Experiment gives KMo5O15(OH)(H2O)2 (P63/m, measured density) a density of 3.7 g/cm³.
Experiment gives Sr (Fm-3m, fcc, uncertain, 298 K) a density of 2.6 g/cm³.
Experiments find that Hg6Cl3O(OH) (Ia-3d, eglestonite) has a density of 8.7 g/cm³.
Experiments find that Ca2Al2Si3O10(OH)2 (prehnite) has a density of 2.9 g/cm³.
Experiments find that Sr (Fm-3m, A1) has a density of 2.7 g/cm³.
Experiment gives Rh2O3 (hexagonal) a density of 8.2 g/cm³.
Experiments find that Al (polycrystal, wire) has a density of 2.7 g/cm³.
Experiment gives Al2O3 (corundum, 298 K) a density of 4 g/cm³.
Experiment gives NaCa2Al5Si13O36(H2O)14 (stilbite) a density of 2.2 g/cm³.
Experiment gives TiC (fcc) a density of 4.9 g/cm³.
Experiment gives Ca2Al2SiO7 (gehlenite, from specific gravity) a density of 3 g/cm³.
Experiment gives BaTiO3 (Pm-3m, cubic perovskite, approximate) a density of 6 g/cm³.
Experiment gives Be(OH)2 (P212121, behoite, measured specific gravity) a density of 1.9 g/cm³.
Experiment gives Al (99.996% pure) a density of 2.7 g/cm³.
Experiment gives Nb2C a density of 7.8 g/cm³.
Experiments find that Sc (hcp, 293 K) has a density of 3 g/cm³.
Experiments find that K2CO3(H2O)1.5 (monoclinic) has a density of 2.2 g/cm³.
Experiment gives Pb3O4 (minium, 298 K) a density of 9.1 g/cm³.
Experiments find that TiO2 (rutile, mean specific gravity of gem material) has a density of 4.2 g/cm³.
Experiments find that Mg(H2SbO4)2(H2O)10 (specific gravity) has a density of 2.6 g/cm³.
Experiments find that TlTbTe2 (R-3m, α-NaFeO2 type) has a density of 7.3 g/cm³.
Experiments find that SiO2 (amorphous, vitreous, 100% silica glass, code 7940) has a density of 2.2 g/cm³.
Experiments find that Mn5(PO4)2(OH)4 (P212121, gatehouseite, calculated from X-ray cell) has a density of 3.9 g/cm³.
Experiments find that MnY4S7 (C2/m, monoclinic, Y5S7 type, directly measured density) has a density of 3.9 g/cm³.